{"formula": "CeN (six-coordinate structure)", "source": "lab-measured", "cohesive energy [kcal/mol]": 293}
{"formula": "Pr (atomization enthalpy at 298 K, 298 K)", "source": "lab-measured", "cohesive energy [kcal/mol]": 85}
{"formula": "Be (sublimation enthalpy at 298 K, 298 K)", "source": "lab-measured", "cohesive energy [kcal/mol]": 80}
{"formula": "Er (P63/mmc, hcp, heat of sublimation at 25 C, 298 K)", "source": "lab-measured", "cohesive energy [kcal/mol]": 74}
{"formula": "Kr (solid, heat of sublimation corrected to 0 K, 0 K)", "source": "lab-measured", "cohesive energy [kcal/mol]": 2.8}
{"formula": "Li (heat of sublimation at room temperature, 298 K)", "source": "lab-measured", "cohesive energy [kcal/mol]": 39}
{"formula": "Pt (Fm-3m, ccp, enthalpy of atomization, 298 K)", "source": "lab-measured", "cohesive energy [kcal/mol]": 135}
{"formula": "AgI", "source": "lab-measured", "cohesive energy [kcal/mol]": 108}